Values from experiment

CuTe (298 K) by measurement -> standard entropy 20.7 cal/(mol K)
U4O9 (α, cubic, 298 K) by measurement -> standard entropy 83.53 cal/(mol K)
AuCu (298.15 K) by measurement -> standard entropy 19.1 cal/(mol K)
Pb (298.16 K) by measurement -> standard entropy 15.514 cal/(mol K)
B (298.15 K) by measurement -> standard entropy 1.41 cal/(mol K)
FeS (α, iron-rich pyrrhotite, 298 K) by measurement -> standard entropy 14.41 cal/(mol K)
FeCl3 (298.15 K) by measurement -> standard entropy 34 cal/(mol K)
Al2Si2O5(OH)4 (dickite, 298 K) by measurement -> standard entropy 47.1 cal/(mol K)
Na2Si2O5 (α, 298 K) by measurement -> standard entropy 39.4 cal/(mol K)
SiC (298 K) by measurement -> standard entropy 3.95 cal/(mol K)
Dy2O3 (298 K) by measurement -> standard entropy 35.8 cal/(mol K)
Na (298 K) by measurement -> standard entropy 12.2 cal/(mol K)
NbC0.5 (β-Nb2C, excludes randomization entropy of carbon vacancies, 298.15 K) by measurement -> standard entropy 7.66 cal/(mol K)
CoFe2O4 (298 K) by measurement -> standard entropy 34.1 cal/(mol K)
CaBr2(H2O)6 (298 K) by measurement -> standard entropy 98 cal/(mol K)
Na2O (298.15 K) by measurement -> standard entropy 17.99 cal/(mol K)
MnS (alabandite, 298 K) by measurement -> standard entropy 19.2 cal/(mol K)
CoO (Fm-3m, NaCl type, 298 K) by measurement -> standard entropy 12.65 cal/(mol K)
FeI2 (298 K) by measurement -> standard entropy 40.6 cal/(mol K)
ThC1.98 (298.15 K) by measurement -> standard entropy 16.42 cal/(mol K)
CuSO4(H2O) (298 K) by measurement -> standard entropy 33 cal/(mol K)
TiC (nonstoichiometric compound, 298 K) by measurement -> standard entropy 5.8 cal/(mol K)
PuC0.869 (298 K) by measurement -> standard entropy 17 cal/(mol K)
BaCl2 (298 K) by measurement -> standard entropy 29.55 cal/(mol K)